| formula | unit cell, experimental |
|---|---|
| Li0.5Al2.5S4 (Fd-3m, spinel, low-temperature form) | a = 9.996 Å |
| Sr(Sr0.5U0.5)O3 (perovskite type, orthorhombic) | a = 6.22 Å, b = 8.65 Å, c = 6.01 Å |
| C (P63/mmc, graphite, 288 K) | a = 2.461 Å, c = 6.708 Å |
| HfSiO4 (I41/amd, zircon type (hafnon), synthetic) | a = 6.573 Å |
| Ca8(OH)8Al8Si4O24 (P-43n, bicchulite) | a = 8.829 Å |
| Pb10(VO4)6F2 (apatite) | c = 7.34 Å |
| Er3Al2 (P42/mnm, Zr3Al2 type) | a = 8.123 Å |
| YbSO4 (P6222, hexagonal, CePO4 type, first crystal, possibly slightly hydrated) | a = 7.025 Å, c = 6.428 Å |
| IRh4Sb12 (Im-3, filled skutterudite, iodine forced into RhSb3 at 300 C, lower crystallinity) | a = 9.301 Å |
| InGaZn4O7 (P63/mmc, (1,4)-type) | a = 3.284 Å, c = 32.89 Å |
| Ba3Ce(PO4)3 (I-43d, powder, eulytite) | a = 10.506 Å |
| Al4.8Si1.2O9.6 (mullite) | a = 7.579 Å, b = 7.682 Å, c = 2.886 Å |
| Li0.5Pb1.75GeS4 (cubic, 173 K) | a = 14.016 Å |
| K2GaP2 (monoclinic) | a = 10.215 Å, b = 14.016 Å, c = 8.636 Å |
| EuRu4As12 (Im-3, filled skutterudite) | a = 8.512 Å |
| Ta (polycrystal, 294 K) | a = 3.302 Å |
| Am2O3 (Ia-3, bixbyite) | a = 11.03 Å |
| PbO (α, tetragonal) | a = 3.97 Å, c = 5.02 Å |
| BaTiO3 (hexagonal) | a = 5.735 Å, c = 14.05 Å |
| Ca10(SiO4)3(SO4)3F2 (apatite, synthetic) | a = 9.43 Å, c = 6.93 Å |
| Pr2O3 (P-3m1, hexagonal) | a = 3.857 Å, c = 6.012 Å |
| Al4SiO8 (mullite, approximate, quenched from melt) | a = 7.6 Å, b = 7.7 Å, c = 2.9 Å |
| PtSn (P63/mmc, NiAs type) | a = 4.1 Å, c = 5.43 Å |
| KYS2 (R-3m, α-NaFeO2 type) | a = 4.022 Å, c = 21.85 Å |
| FeAsO4(H2O)2 (scorodite) | a = 9.996 Å, b = 10.278 Å, c = 8.937 Å |
| YPO4 (I41/amd, xenotime) | a = 6.88 Å, c = 6.03 Å |
| Np (α, 485 K) | a = 4.746 Å, b = 4.909 Å, c = 6.704 Å |
| NiFe2O4 (spinel) | a = 8.34 Å |
| OsTe2 (cubic) | a = 6.382 Å |
| ZnP2 (tetragonal) | a = 5.07 Å, c = 18.65 Å |
| Sn2S3 (oP20) | a = 8.864 Å, b = 14.02 Å, c = 3.747 Å |
| MnZn7 (hexagonal) | a = 2.756 Å, c = 4.409 Å |